Reported measurements

Researchers measured Ca2CuO3 (incongruent) and found that its melting point is 1030 °C.

Researchers measured BeI2 (approximate value) and found that its melting point is 500 °C.

When PuC (incongruent) is measured, the melting point is 1660 °C.

When Be12Nb is measured, the melting point is 1700 °C.

When Zn (on freezing) is measured, the melting point is 419.1 °C.

When W2B is measured, the melting point is 2670 °C.

When ThC2 is measured, the melting point is 2550 °C.

When CaSO4 (monoclinic high-temperature form) is measured, the melting point is 1450 °C.

Researchers measured TlAsS2 and found that its melting point is 260 °C.

Researchers measured Na and found that its melting point is 95.6 °C.

Researchers measured Gd3Ga5O12 (garnet) and found that its melting point is 1750 °C.

Researchers measured SrTiO3 (cubic) and found that its melting point is 2080 °C.